Measured properties

Experiments find that SrFe10.4Co0.8Ti0.8O19 (P63/mmc, powder, M-type hexaferrite) has a unit cell of a = 5.883 Å, c = 23.023 Å.
Experiments find that Bi2Al4O9 has a unit cell of a = 7.713 Å, b = 8.114 Å, c = 5.691 Å.
Experiments find that Tl2SrFe(NO2)6 has a unit cell of a = 10.42 Å.
Experiment gives MgP4 (powder, CdP4 type, monoclinic) a unit cell of a = 5.15 Å, b = 5.1 Å, c = 7.5 Å.
Experiment gives As2Se3 (high-pressure modification, As2Te3 type) a unit cell of a = 13.37 Å, b = 3.73 Å, c = 9.31 Å.
Experiments find that FeSn (P6/mmm, B35) has a unit cell of a = 5.307 Å, c = 4.445 Å.
Experiment gives Ca2SiO4 (α, Na2SO4(I) type, high-temperature hexagonal phase) a unit cell of a = 5.527 Å, c = 7.311 Å.
Experiment gives Y2O2S (hexagonal) a unit cell of c = 6.56 Å.
Experiments find that CeCo12B6 (R-3m, SrNi12B6 type, 298 K) has a unit cell of a = 9.469 Å.
Experiment gives URu4B4 (I41/acd, LuRu4B4 type) a unit cell of a = 7.459 Å, c = 14.986 Å.
Experiments find that Na11Sn2PS12 (tetragonal, 280 K) has a unit cell of a = 13.615 Å, c = 27.224 Å.
Experiments find that Ce3Br(SiS4)2 (monoclinic) has a unit cell of b = 7.764 Å.
Experiments find that Nd (α) has a unit cell of a = 3.658 Å, c = 11.779 Å.
Experiment gives Ag2Te (silver telluride II, cubic, Z = 4) a unit cell of a = 6.585 Å.
Experiments find that AlCl3 (hexagonal) has a unit cell of a = 5.922 Å, c = 17.56 Å.
Experiment gives U (β, 993 K) a unit cell of c = 5.656 Å.
Experiment gives Cu2Cd0.5Mn0.5GeSe4 (wurtz-stannite) a unit cell of a = 8.025 Å, b = 6.859 Å, c = 6.573 Å.
Experiments find that NiAs (P63/mmc, NiAs type (B8)) has a unit cell of a = 3.62 Å, c = 5.05 Å.
Experiments find that FeP (B31) has a unit cell of a = 5.208 Å, c = 5.812 Å.
Experiments find that PtS2 (P-3m1, CdI2 type) has a unit cell of a = 3.544 Å, c = 5.029 Å.
Experiment gives ErCo3H1.2 (R-3m, powder, PuNi3 type) a unit cell of a = 4.98 Å, c = 25.53 Å.
Experiment gives Ti0.5Mo0.5H0.6 (β-Ti, 298 K) a unit cell of a = 3.278 Å.
Experiments find that Pb(Zr0.52Ti0.48)0.8875Fe0.15O3 (R3m, powder, rhombohedral, nominal composition, hexagonal axes, coexisting with tetragonal phase, 298 K) has a unit cell of a = 5.737 Å, c = 13.97 Å.
Experiments find that Mo2S3 (monoclinic) has a unit cell of a = 8.634 Å, b = 3.208 Å, c = 6.092 Å.
Experiment gives Se (orthorhombic) a unit cell of a = 26.32 Å, b = 6.88 Å, c = 4.34 Å.
Experiments find that Dy2CoGe2 (Sc2CoSi2 type, monoclinic, gamma = 117.33 deg) has a unit cell of a = 10.467 Å, b = 10.132 Å, c = 4.178 Å.
Experiments find that Au82Mg26 (hP108) has a unit cell of a = 14.93 Å, c = 9.441 Å.
Experiments find that Nb0.752Al0.248 (Pm-3n, A15, Al content inferred from lattice parameter) has a unit cell of a = 5.181 Å.
Experiment gives SiC (P63mc, 6H, 297 K) a unit cell of a = 3.081 Å, c = 15.117 Å.
Experiment gives La2CuO4 (K2NiF4 type, orthorhombic Bmab) a unit cell of c = 13.2 Å.
Experiments find that LaCrO3 (powder) has a unit cell of a = 5.52 Å, b = 5.483 Å, c = 7.765 Å.
Experiments find that YBa2Cu3O7 (orthorhombic) has a unit cell of a = 3.824 Å, b = 3.887 Å, c = 11.657 Å.